Values from experiment

V26Fe44Si30 (P41212, D) by measurement -> unit cell a = 8.83 Å, c = 8.65 Å
Al2Si2O5(OH)4 (kaolinite, monoclinic) by measurement -> unit cell a = 5.13 Å, b = 8.9 Å
PbSe (Fm-3m, halite, 300 K) by measurement -> unit cell a = 6.15 Å
Al2S3 (Fd-3m, ζ, defect spinel type, stabilised with 2 at% As) by measurement -> unit cell a = 9.93 Å
Np (P4212, β, phase stable above 280 C) by measurement -> unit cell a = 4.88 Å, c = 3.39 Å
Cu5Sn (Pm-3m, CsCl type) by measurement -> unit cell a = 2.97 Å
NaTm9(SiO4)6O2 (P63/m, powder, apatite) by measurement -> unit cell a = 9.31 Å, c = 6.69 Å
CeSi2 (I41/amd, β, α-ThSi2 type) by measurement -> unit cell c = 13.88 Å
Zr (Im-3m, bcc, phase stable above 852 C) by measurement -> unit cell a = 3.61 Å
GeMg2O4 (Fd-3m, spinel) by measurement -> unit cell a = 8.22 Å
H0.7Ti1.825O4(H2O) (powder, lepidocrocite-related layer structure, body-centered orthorhombic, about 98% of Cs exchanged by acid) by measurement -> unit cell a = 3.78 Å, b = 18.73 Å, c = 2.98 Å
Ca(VO3)2(H2O)4 (rossite) by measurement -> unit cell a = 8.55 Å, b = 8.58 Å, c = 7.03 Å
Ga5Mg2 (I4/mmm, Ga5Mg2 type) by measurement -> unit cell a = 8.62 Å, c = 7.11 Å
PrClH0.95 (R-3m, ZrBr type) by measurement -> unit cell a = 4 Å, c = 27.56 Å
Fe10S11 (11C pyrrhotite, orthorhombic) by measurement -> unit cell a = 6.89 Å, c = 63.18 Å
KFeBP2O8(OH) (monoclinic) by measurement -> unit cell a = 9.37 Å, b = 8.15 Å, c = 9.59 Å
SrOs4As12 (Im-3, filled skutterudite) by measurement -> unit cell a = 8.56 Å
Bi2CaSr2Cu2O8 (I4/mmm, pseudo-tetragonal cell) by measurement -> unit cell c = 30.8 Å
TmMn2O5 (298 K) by measurement -> unit cell a = 7.24 Å, b = 8.4 Å, c = 5.67 Å
Pr4Fe2As2Te0.88O4 (I4/mmm, 42214 type) by measurement -> unit cell a = 4.02 Å, c = 29.86 Å
CuMg2 by measurement -> unit cell a = 5.27 Å, b = 9.05 Å, c = 18.21 Å
Au0.499Cd0.501 (Pm-3m, β, CsCl (B2) type) by measurement -> unit cell a = 3.31 Å
W2B (I4/mcm, CuAl2 type (C16)) by measurement -> unit cell a = 5.56 Å, c = 4.74 Å
Mo by measurement -> unit cell a = 3.15 Å
AgNbF6 (tetragonal, KNbF6 type) by measurement -> unit cell a = 4.97 Å, c = 9.55 Å
Co(OH)1.5Cl0.5 (α, CdI2 type) by measurement -> unit cell c = 5.56 Å
Mg(BH4)2 (P61, powder) by measurement -> unit cell a = 10.32 Å, c = 37 Å
ScH2 (Fm-3m, CaF2 type) by measurement -> unit cell a = 4.79 Å
Al4(OH)10SO4(H2O)4 (basaluminite) by measurement -> unit cell a = 12.95 Å, b = 10 Å, c = 11.06 Å
BaCrO3 (R-3m, 27R) by measurement -> unit cell a = 5.65 Å, c = 62.75 Å
YbK(PO3)4 (type V) by measurement -> unit cell a = 7.77 Å, b = 8.85 Å, c = 14.83 Å
Y4.67(SiO4)3O (P63/m, apatite) by measurement -> unit cell a = 9.37 Å, c = 6.74 Å